By experiment, one obtains for CaSiF6 (291 K) a density of 2.66 g/cm³.
By experiment, one obtains for Ag7.1Ge0.1P0.9S6 (cubic, calculated from X-ray cell) a density of 5.859 g/cm³.